Values from experiment

Fe3.15Ni17.85Sn2B6 (polycrystal, τ, site I, relative to 57Co(Rh), for Fe, 300 K) was studied experimentally, and its isomer shift equals 0.17 mm/s. As measured, EuAl3 (153Eu 103-keV transition, relative to Eu2O3, for Eu, 4.2 K) is found to have an isomer shift of 14 mm/s. GdCo(CN)6(H2O)4 (relative to 155Eu/154SmPd3 source at 12 K, for Gd, 12 K) was studied experimentally, and its isomer shift equals 0.6 mm/s. As measured, Fe3O4 (magnetite, relative to alpha-Fe, sextet 1, natural mineral, for Fe, 298 K) is found to have an isomer shift of 0.21 mm/s. As measured, Sn(NCS)2 (relative to SnO2; center shift, for Sn, 77 K) is found to have an isomer shift of 3.5 mm/s. As measured, Mg0.914Fe0.076Al1.999O4 (Fd-3m, spinel, vs room-temperature alpha-iron; tetrahedral Fe2+, minor doublet; natural, unannealed, for Fe, 150 K) is found to have an isomer shift of 0.94 mm/s. Fe0.887Al0.113OOH (Pnma, powder, goethite, centre shift, relative to Rh; sample has ca. 2% hematite, for Fe, 80 K) was studied experimentally, and its isomer shift equals 0.36 mm/s. CaLaBaCu2.85Fe0.15O7 (P4/mmm, relative to metallic Fe at RT; doublet A, Fe at Cu(1) chain site, fourfold oxygen coordination, for Fe, 298 K) was studied experimentally, and its isomer shift equals 0.12 mm/s.